Reported measurements

## ZnO (P63mc, wurtzite, in the basal plane)
Measured results
refractive index: 2.008

## MgO (at 587.6 nm, 297.65 K)
Measured results
refractive index: 1.7376

## Ni (film, at 6750 nm, 298 K)
Measured results
refractive index: 5.86

## Pr2(SO4)3(H2O)8 (at 589 nm, least principal value)
Measured results
refractive index: 1.5399